Values from experiment

By experiment, one obtains for Ga0.68In0.32Sb (polycrystal, 2.9e+17 carriers per cm³, n-type, Te-doped, 300 K) an electron mobility of 7030 cm²/(V s). Measurements on Cd0.23Hg0.77Te (film, 4e+17 carriers per cm³, n-type at 300 K, p-type at 40 K, MBE at 170 C, Hall, 300 K) yield an electron mobility of 2000 cm²/(V s). By experiment, one obtains for GaAs (film, 1.6e+18 carriers per cm³, n-type, S-doped, hydrogen plasma passivated, Hall, 300 K) an electron mobility of 1550 cm²/(V s). Measurements on GaAs (2.3e+17 carriers per cm³, n-type, compensated, neutron-transmutation doped, annealed 830 C, Hall, 298 K) yield an electron mobility of 3631 cm²/(V s). Measurements on AlN (film, 1.8e+15 carriers per cm³, n-type, Si-doped, sample A, 300 K) yield an electron mobility of 125 cm²/(V s). Measurements on Ba8Ga16Si30 (8.7e+20 carriers per cm³, 298 K) yield an electron mobility of 8.4 cm²/(V s). Measurements on In0.5Ga0.5P (zincblende) yield an electron mobility of 3300 cm²/(V s). By experiment, one obtains for ZnO (film, 9e+19 carriers per cm³, Ga-doped, n-type, N-implanted 2e16 cm-2, annealed in N2 at 400 C, Hall) an electron mobility of 0.3 cm²/(V s).